Measured properties

formula, source, extinction coefficient
InP (at 91.8 nm), measured, 0.77
PbSe (at 619.9 nm), measured, 2.9
"NiS2 (Pa-3, at 496 nm, pyrite type)", measured, 1.4
"Na (film, at 253.6 nm, vacuum deposited)", measured, 0.62
Ag (at 1500 nm), measured, 11
"Cu (at 589.3 nm, bulk metal)", measured, 2.6
"Ni (film, at 2.478 nm)", measured, 0.00091
"Al (film, at 190.7 nm, evaporated in ultrahigh vacuum, unoxidized, composite data, 298 K)", measured, 2.2